In the laboratory, Sn (enthalpy of sublimation) shows a cohesive energy of 78 kcal/mol.
In the laboratory, Bi (at 0 K) shows a cohesive energy of 47.8 kcal/mol.